Reported measurements

Ni0.1Pd0.9Te2 (P-3m1, C6) | measured | superconducting temperature 1.3 K
Ti0.5V0.5 (bcc, arc melted, annealed near melting point) | measured | superconducting temperature 6.7 K
UBe13 (highest of sample-dependent values) | measured | superconducting temperature 0.97 K
In (film) | measured | superconducting temperature 3.7 K
Ta33.5Y11.055Mo22.445Hf11Zr11Ti11 (Im-3m, bcc, arc-melted, nominal composition) | measured | superconducting temperature 3.5 K
HoBa2Cu3O7 (nominal O7) | measured | superconducting temperature 93 K
W3O (film) | measured | superconducting temperature 3.35 K
Al (zero field) | measured | superconducting temperature 1.18 K
Nb0.75Mo0.25 (bcc) | measured | superconducting temperature 3.4 K
K3C60 (fullerene) | measured | superconducting temperature 18 K
NbN (Fm-3m, film, NaCl type, reactively sputtered) | measured | superconducting temperature 17 K
Nb3Sn | measured | superconducting temperature 18.05 K
Nb3Sn (approximate value) | measured | superconducting temperature 17 K
Pd7P3 (high-temperature) | measured | superconducting temperature 1 K
Sn | measured | superconducting temperature 3.733 K
Bi2Sr2CaCu2O8.19 (maximum Tc versus oxygen content, composition approximate) | measured | superconducting temperature 95 K
Nb3Sn0.4Sb0.6 (Pm-3n, Cr3Si type) | measured | superconducting temperature 12.4 K
HoRh4B4 (LuRh4B4 type, oC108) | measured | superconducting temperature 1.4 K
Hg (solid, approximate, resistance drop) | measured | superconducting temperature 4.2 K
Nb3Ge (film, sputtered film) | measured | superconducting temperature 23.2 K
Eu1.88Ce0.12Cu0.99Ni0.01O4 (onset) | measured | superconducting temperature 4 K
FeSe0.5Te0.5 (bulk) | measured | superconducting temperature 15 K
Tl2Ba2CuO6 (I4/mmm, polycrystal, onset, prepared at 900 C, partially melted, large BaCuO2 impurity) | measured | superconducting temperature 90 K
HgBa2Ca4Cu5O13 (Hg-1245, highest reported, optimized doping, nominal oxygen content) | measured | superconducting temperature 110 K